By experiment, one obtains for As (273 K) a resistivity of 26.1 μΩ cm.